Experimental results

## Cs3SiF7 (P4/mbm, K3SiF7 type)
Experimental results
unit cell: a = 8.306 Å, c = 6.17 Å

## K6Sn4(SO4)6Br2 (P63, apatite)
Experimental results
unit cell: c = 7.582 Å

## RhV3 (Pm-3n, A15)
Experimental results
unit cell: a = 4.784 Å

## EuGe (CrB type)
Experimental results
unit cell: c = 4.105 Å

## Nb0.582N0.418 (Fm-3m, film, B1 (NaCl type))
Experimental results
unit cell: a = 4.362 Å

## Bi2MoO6 (γ, koechlinite)
Experimental results
unit cell: a = 5.5 Å

## Zn(OH)2 (γ)
Experimental results
unit cell: a = 23.07 Å, b = 8.04 Å, c = 3.3 Å

## AlCu2Mn (Fm-3m, Cu2AlMn type (L21), high-temperature phase)
Experimental results
unit cell: a = 5.947 Å

## ZrB12 (fcc)
Experimental results
unit cell: a = 7.423 Å

## Ba(UO2)2(PO4)2(H2O)6 (uranocircite)
Experimental results
unit cell: a = 6.95 Å, c = 8.44 Å

## Al5Os (decagonal quasicrystal, period along tenfold axis, rounded, along c)
Experimental results
unit cell: c = 16 Å

## Cu3TmTe3 (P-3, trigonal)
Experimental results
unit cell: a = 4.23 Å, c = 7.11 Å